Values from experiment

## CsBr (literature value)
Measured results
Vickers hardness: 17 kgf/mm²

## Cr2N (film, ion-plated coating, 2-8 um thick)
Measured results
Vickers hardness: 3200 kgf/mm²

## TiN (film, hot hardness, coating on cemented carbide, 1273 K)
Measured results
Vickers hardness: 500 kgf/mm²

## (ZrO2)0.97(Y2O3)0.03 (ceramic, tetragonal, HV0.5, 95% dense, sintered at 1520 C, contains cracks)
Measured results
Vickers hardness: 1150 kgf/mm²